composition, source, unit cell
Sc2AlB6 (Y2ReB6 type), measured, "a = 8.94 Å, b = 11.23 Å, c = 3.43 Å"